Reported measurements

| compound | linear thermal expansion coefficient [10⁻⁶/K], measured |
|---|---|
| LiF (323 K) | 34.8 |
| Cu2O (293 to 973 K) | 3.5 |